compound	density (experimental) [g/cm³]
Zn3(PO4)2(H2O)4 (alpha hopeite, specific gravity)	3